By experiment, one obtains for TiO2 (P42/mnm, powder, rutile, typical pigment, average index) a refractive index of 2.8.

Measurements on Bi12SiO20 (cubic 23) yield a refractive index of 2.5.

Measurements on CaAl2Si2O8 (at 589 nm, orthorhombic anorthite, least principal value) yield a refractive index of 1.6.

Measurements on Ca2CO3F2 (at 589 nm, least principal value) yield a refractive index of 1.5.

By experiment, one obtains for YVO4 (at 800 nm) a refractive index of 2.

Measurements on Mg2Al2SiO5(OH)4 (at 589 nm, amesite, uniaxial natural mineral, along c) yield a refractive index of 1.6.

By experiment, one obtains for Si (at 550 nm) a refractive index of 4.1.

Measurements on Ba2Na4CeFeNb2Si8O28(H2O)5 (at 589 nm, ilimaussite, in the basal plane) yield a refractive index of 1.7.